Measurements on GaP (bulk absorption edge) yield an optical gap of 2.34 eV.

Measurements on PbSe (direct transitions, extrapolated absorption edge, optical absorption, 300 K) yield an optical gap of 0.29 eV.

Measurements on CeO2 (powder, direct-transition Tauc extrapolation, UV-Vis DRS Tauc plot) yield an optical gap of 2.95 eV.

Measurements on Cu2O (powder, spherical particles, poorly crystalline, p-type, optical absorption) yield an optical gap of 1.88 eV.

By experiment, one obtains for Li2CdSnS4 (Pmn21, diffuse-reflectance spectroscopy) an optical gap of 3.26 eV.

Measurements on GaAs (F-43m, zincblende, 300 K) yield an optical gap of 1.38 eV.

By experiment, one obtains for BaBiTe3 (diffuse reflectance spectroscopy, 298 K) an optical gap of 0.28 eV.

Measurements on Cu2FeSnSe4 (film, stannite, approximate, film grown at 350 C, UV-visible spectrophotometry) yield an optical gap of 1.05 eV.

Measurements on PbI2 (film) yield an optical gap of 2.3 eV.

Measurements on Ge10As10Se80 (amorphous) yield an optical gap of 1.63 eV.

By experiment, one obtains for Si (amorphous, film, a-Si for solar cells, probably hydrogenated) an optical gap of 1.7 eV.

Measurements on ZnO (film, deposited at 200 C, annealed at 800 C, spectroscopic ellipsometry) yield an optical gap of 3.21 eV.

By experiment, one obtains for CuInS2 (tetragonal, direct) an optical gap of 1.5 eV.

Measurements on Bi2S3 (film, bismuthinite, orthorhombic, direct forbidden, annealed at 300 C, optical absorption) yield an optical gap of 1.28 eV.

By experiment, one obtains for In2Se3 (film, γ, spectral transmittance) an optical gap of 2.11 eV.

By experiment, one obtains for CeFe2Al10 (c-f hybridization gap, from shoulder or peak in optical conductivity, approximate, polarized optical reflectivity, 10 K) an optical gap of 0.06 eV.